Experiment gives InP (at 1060 nm, r41, unclamped) a Pockels coefficient of 1.45 pm/V.
Experiments find that Li2B4O7 (at 633 nm, r33, unclamped) has a Pockels coefficient of 3.67 pm/V.